Laboratory data

ZrC (298.15 K) was studied experimentally, and its formation enthalpy equals -184.3 kJ/mol.
As measured, S (β (monoclinic), 298.15 K) is found to have a formation enthalpy of 0.33 kJ/mol.
Fe2O3 (hematite, 298 K) was studied experimentally, and its formation enthalpy equals -824.2 kJ/mol.
As measured, SrS (293 K) is found to have a formation enthalpy of -469 kJ/mol.
Mg2Sn (Fm-3m, fluorite, 298 K) was studied experimentally, and its formation enthalpy equals -76.7 kJ/mol.
Co(NH3)4(N3)3 (cis, cis-diazidotetraammine isomer, 298 K) was studied experimentally, and its formation enthalpy equals 380.3 kJ/mol.
HgCl2 (orthorhombic, 298.15 K) was studied experimentally, and its formation enthalpy equals -226 kJ/mol.
As measured, Cu2O (Pn-3m, cuprite, 298.15 K) is found to have a formation enthalpy of -170.7 kJ/mol.
As measured, H3PO4 (298 K) is found to have a formation enthalpy of -1260 kJ/mol.
TiC (298 K) was studied experimentally, and its formation enthalpy equals -183.7 kJ/mol.
In2S3 was studied experimentally, and its formation enthalpy equals -356 kJ/mol.
As measured, TlOH (298 K) is found to have a formation enthalpy of -238.1 kJ/mol.
As measured, LaN (298 K) is found to have a formation enthalpy of -303 kJ/mol.
As measured, CaS (298 K) is found to have a formation enthalpy of -476 kJ/mol.
As measured, ZrO2 (298 K) is found to have a formation enthalpy of -1095 kJ/mol.
Na4SiO4 (monoclinic, 298 K) was studied experimentally, and its formation enthalpy equals -2106 kJ/mol.
As measured, Mn3O4 (hausmannite, 298 K) is found to have a formation enthalpy of -1387 kJ/mol.
As measured, Ca2Al4Si12O32(H2O)8 (yugawaralite, 298 K) is found to have a formation enthalpy of -18103 kJ/mol.
Pt(OH)2 (amorphous) was studied experimentally, and its formation enthalpy equals -352 kJ/mol.
BeO was studied experimentally, and its formation enthalpy equals -610.1 kJ/mol.
CaSiO3 (wollastonite, derived from reaction equilibria, 298 K) was studied experimentally, and its formation enthalpy equals -1630 kJ/mol.
K2MoCl6 was studied experimentally, and its formation enthalpy equals -1464 kJ/mol.
As measured, FeF2 (TiO2 type) is found to have a formation enthalpy of -706 kJ/mol.
SiO2 (quartz α) was studied experimentally, and its formation enthalpy equals -910.9 kJ/mol.
As measured, K2S2O5 (P21/m, K0_1 type, 298 K) is found to have a formation enthalpy of -1517.5 kJ/mol.
As measured, CdCl2(NH3)10 is found to have a formation enthalpy of -1293 kJ/mol.
As measured, CrB2 (hexagonal, 298 K) is found to have a formation enthalpy of -125.5 kJ/mol.
As measured, Mn(OH)2 (amorphous, 298 K) is found to have a formation enthalpy of -695.4 kJ/mol.
As measured, RbH (cubic, 298 K) is found to have a formation enthalpy of -52.3 kJ/mol.
As measured, PbBr2 (298 K) is found to have a formation enthalpy of -277.6 kJ/mol.
Sb2S3 (amorphous, orange, 298 K) was studied experimentally, and its formation enthalpy equals -147.3 kJ/mol.
In2O3 (298 K) was studied experimentally, and its formation enthalpy equals -920 kJ/mol.